Mo4Nb33Sc7Ta34Ti11Zr11 (Im-3m) | experimental | superconducting temperature 7.5 K
YNi2B2C (tetragonal) | experimental | superconducting temperature 15.6 K
LaRu2 (Laves) | experimental | superconducting temperature 4.4 K
Y2Ba4Cu7O15 (approximate maximum value) | experimental | superconducting temperature 93 K
Sc3Rh4Ge13 (cP40) | experimental | superconducting temperature 1.9 K
Ga (Δ) | experimental | superconducting temperature 7.85 K
FeSe (monolayer, single-layer film on substrate, optimally vacuum annealed, approximate highest value) | experimental | superconducting temperature 65 K
Cr0.5Ru0.5 (P42/mnm, D8_b) | experimental | superconducting temperature 1.3 K
AlNb3 (Pm-3n, A15) | experimental | superconducting temperature 18 K
HgBa2CaCu2O6 (film, Hg-1212, zero resistance, 1 um film on SrTiO3) | experimental | superconducting temperature 121 K
Re24Ti5 | experimental | superconducting temperature 6.6 K
Bi2Sr2Ca2Cu3O10 (film, 2223, zero resistance, sputtered at 800 C and annealed) | experimental | superconducting temperature 104 K
La1.89Na0.11CuO4 (resistive onset) | experimental | superconducting temperature 21 K
Rb2KC60 | experimental | superconducting temperature 25 K
PdBi2 (α) | experimental | superconducting temperature 1.7 K
CeIrIn5 (bulk thermodynamic transition) | experimental | superconducting temperature 0.38 K
Bi2Sr2Ca0.7Na0.3Cu2O8 (ceramic, 2212, nominal composition, oxygen content not determined) | experimental | superconducting temperature 86 K
Os2Nb3 | experimental | superconducting temperature 1.78 K
YBa2Cu3O7 (oxygen stoichiometry approximate) | experimental | superconducting temperature 94 K
Ti55Nb30Si15 (amorphous, approximate minimum, after annealing 1 h at about 670 K) | experimental | superconducting temperature 4.1 K
HgBa2CaCu2O6 (zero-resistance temperature, oxygen content nominal) | experimental | superconducting temperature 120 K
Ta0.155Nb0.155Ti0.23U0.23Hf0.23 (bcc, bulk transition, broadened by disorder; resistive onset higher) | experimental | superconducting temperature 2.4 K
Bi4O4S3 (zero resistance, sample with 4.5 K onset) | experimental | superconducting temperature 4.02 K
Mo68Si32 (amorphous, film, sputtered or evaporated) | experimental | superconducting temperature 6.7 K
Nb0.224Ti0.666Ta0.11 | experimental | superconducting temperature 8.4 K
RhHf2 (E9_3) | experimental | superconducting temperature 1.98 K
B0.6C0.4SrBaCa2Cu3O9 (polycrystal) | experimental | superconducting temperature 120 K
Tl2Ba2CuO6 (Tl-2201, optimally doped, nominal oxygen content) | experimental | superconducting temperature 95 K
NbC0.918 | experimental | superconducting temperature 7.3 K
YBa2Cu3O7 (ceramic, oxygen deficiency delta) | experimental | superconducting temperature 92 K
Zr (ω) | experimental | superconducting temperature 0.72 K
YBa2Cu4O8 (maximum, at optimal oxidation) | experimental | superconducting temperature 80 K